Reported measurements

formula	resistivity (measured) [μΩ cm]
Os (ideal part, residual resistivity subtracted, 1300 K)	38
Pt0.779Rh0.221 (polycrystal, 13 wt% Rh, annealed wire, 293 K)	20